[measured] GdN (Fm-3m, NaCl type): melting point = 2900 °C
[measured] V: melting point = 1915 °C
[measured] Y2S3 (cubic): melting point = 1925 °C
[measured] Na2GeSe3 (congruent): melting point = 577 °C
[measured] Ho (hexagonal close-packed): melting point = 1470 °C
[measured] PuB (incongruent): melting point = 2050 °C
[measured] FeSi4P4 (approximate): melting point = 1210 °C
[measured] Ni(NO3)2(H2O)6 (monoclinic): melting point = 56.7 °C
[measured] Na2O: melting point = 1130 °C
[measured] HIO3: melting point = 110 °C
[measured] H2O (ice I, at 1 atm): melting point = 0.0024 °C
[measured] Co2Si (α, incongruent (peritectic)): melting point = 1320 °C
[measured] GeS: melting point = 658 °C
[measured] CuAgGeSe3 (principal phase; second phase also present in sample): melting point = 558 °C
[measured] AlSb (zincblende): melting point = 1050 °C
[measured] Nb0.7Ta0.3: melting point = 2600 °C